Experimental results

As measured, Ag (crystal-vapor surface) is found to have a mean surface energy of 1.1 J/m².
As measured, Al2O3 (powder) is found to have a mean surface energy of 1.9 J/m².
ZrO2 (monoclinic, surface enthalpy, nanocrystalline samples, area from XRD crystallite size) was studied experimentally, and its mean surface energy equals 4.2 J/m².
ZrO2 (powder, monoclinic, surface enthalpy, hydrated surface, from nanoparticles) was studied experimentally, and its mean surface energy equals 2.9 J/m².
Ta (in vacuum, 1773 K) was studied experimentally, and its mean surface energy equals 2.7 J/m².
As measured, Cu0.9974Sb0.0026 (1223 K) is found to have a mean surface energy of 0.98 J/m².
Au (crystal-vapor) was studied experimentally, and its mean surface energy equals 1.5 J/m².
As measured, Cu (near the melting point) is found to have a mean surface energy of 1.7 J/m².